| Crystal | E_g (eV) |
|---|---|
| thallium antimony disulfide | 1.56 |
| Li3Sb (hexagonal) | 1.0 |